Measured properties

Experiments find that Al2O3 (α, undoped, lattice diffusion, very few experimental points, for Al) has a diffusion prefactor D0 of 0.16 cm²/s.
Experiments find that Fe (γ, intragranular, for C) has a diffusion prefactor D0 of 0.07 cm²/s.
Experiments find that Fe (for Ni) has a diffusion prefactor D0 of 0.77 cm²/s.
Experiment gives CaF2 (for Ar, 973 to 1213 K) a diffusion prefactor D0 of 1e+10 cm²/s.
Experiments find that La (polycrystal, γ, for La, 1140 to 1170 K) has a diffusion prefactor D0 of 0.013 cm²/s.
Experiments find that Fe0.999998Pb0.000002 (for Fe, 1023 to 1163 K) has a diffusion prefactor D0 of 436 cm²/s.
Experiment gives Ge (self-diffusion, vacancy-dominated, for Ge) a diffusion prefactor D0 of 14 cm²/s.
Experiments find that Fe0.869Cr0.131 (for Cr, 1173 to 1673 K) has a diffusion prefactor D0 of 1.3 cm²/s.
Experiment gives Ni (fcc, for Ni) a diffusion prefactor D0 of 1.9 cm²/s.
Experiment gives Mo (polycrystal, for Co, 2173 to 2573 K) a diffusion prefactor D0 of 3 cm²/s.
Experiment gives GaAs (F-43m, zinc blende, for Cu, 373 to 873 K) a diffusion prefactor D0 of 0.03 cm²/s.
Experiments find that Ag (for Ti, 1051 to 1220 K) has a diffusion prefactor D0 of 1.3 cm²/s.
Experiments find that W0.75Mo0.25 (for Mo, 2173 to 2773 K) has a diffusion prefactor D0 of 0.18 cm²/s.
Experiments find that Fe (δ, for Fe, 1701 to 1765 K) has a diffusion prefactor D0 of 2 cm²/s.
Experiments find that Ni (trace Cu, for Cu, 1073 to 1323 K) has a diffusion prefactor D0 of 0.72 cm²/s.
Experiments find that NiO (Fm-3m, rock-salt, in O2, for Ni) has a diffusion prefactor D0 of 0.022 cm²/s.